The band gap is 2.15 eV in Na8Eu2(Ge2S6)2, against 1.7 eV in Eu3S4.